composition, source, heat capacity [J/(mol K)]
Dy (298.15 K), measured, 28.16
Si (crystallized), measured, 20.76
KSCN (298 K), measured, 88.5
Er (hcp), measured, 28.4
"MnSiO3 (pyroxmangite, 298 K)", measured, 86.63
"Al (approximate value, 293 K)", measured, 24.2
Mg (298.15 K), measured, 24.81
Cr (298 K), measured, 23